- Na6Si2Se7 (monoclinic): unit cell (lab-measured) a = 9.39 Å, b = 10.805 Å, c = 15.794 Å
- NaIO4 (I41/a, H0_4 type): unit cell (lab-measured) a = 5.33 Å, c = 11.95 Å